Measured properties

- PbTe (n-type, Cr-doped above 1.3e19 cm-3, approximate, Hall, 4.2 K): electron mobility (measured) 7 m²/(V s)